When Na (polycrystal, 200 K) is measured, the thermal conductivity is 149 W/(m K).
When UO2.05 (4.7% porosity, 670 K) is measured, the thermal conductivity is 3.5 W/(m K).
When Ho (along c, 200 K) is measured, the thermal conductivity is 20 W/(m K).
Researchers measured SiC (cubic, CVD material, 1073 K) and found that its thermal conductivity is 26 W/(m K).
When UN (573 K) is measured, the thermal conductivity is 17 W/(m K).
When Al23O27N5 (ceramic, spinel-type ALON, 973 K) is measured, the thermal conductivity is 6.1 W/(m K).
When Mg (473 K) is measured, the thermal conductivity is 151 W/(m K).
When Mn (500 K) is measured, the thermal conductivity is 8 W/(m K).